Consider BaCdGeSe₄, which has a band gap of 1.77 eV. The valence and conduction bands of CdSe0.4Te0.6 are separated by 1.4 eV.